Values from experiment

compound & method & extinction coefficient \\
\hline
Fe3O4 (film, at 546 nm, magnetite) & experiment & 0.3 \\
GaAs (at 400 nm, 300 K) & experiment & 2.137 \\